Values from experiment

Experiments find that V (initial density of shock-test samples) has a density of 6.1 g/cm³.
Experiments find that Fe7Si8O22(OH)2 (grunerite, given as specific gravity) has a density of 3.6 g/cm³.
Experiment gives HfC (ceramic) a density of 13 g/cm³.
Experiment gives NaCu2(SO4)2(OH)(H2O) (natrochalcite, calculated from X-ray cell) a density of 3.5 g/cm³.
Experiments find that Y1.32Pb1.68Ge1.67Se7 (hexagonal, calculated from X-ray cell) has a density of 6.1 g/cm³.
Experiment gives SiC (α) a density of 3.2 g/cm³.
Experiments find that Pd3Pb2Te2 (Pmmn, pašavaite, calculated from X-ray cell) has a density of 10 g/cm³.
Experiments find that TiO2 (P42/mnm, rutile, approximate specific gravity of mineral) has a density of 4.2 g/cm³.
Experiment gives ThO2 (ceramic, porosity 0 to 5%) a density of 10 g/cm³.
Experiments find that PtS (cooperite) has a density of 10 g/cm³.
Experiments find that CoSO4 (rhombic, 298 K) has a density of 3.7 g/cm³.
Experiments find that ZnPS3 (monoclinic, calculated from X-ray cell) has a density of 3.2 g/cm³.